In the laboratory, Li2CO3 (298 K) shows a standard entropy of 90 J/(mol K). In the laboratory, SrTiO3 (298 K) shows a standard entropy of 109 J/(mol K). According to lab measurements, CrCl3 (298 K) has a standard entropy of 123 J/(mol K). According to lab measurements, ThC2 (α, monoclinic) has a standard entropy of 70 J/(mol K). In the laboratory, C (Fd-3m, diamond, 298 K) shows a standard entropy of 2.4 J/(mol K). In the laboratory, As2O5 (P212121, orthorhombic, 298.15 K) shows a standard entropy of 105 J/(mol K). In the laboratory, Cu2O (298 K) shows a standard entropy of 94 J/(mol K). According to lab measurements, CuSe (α, 298 K) has a standard entropy of 66 J/(mol K).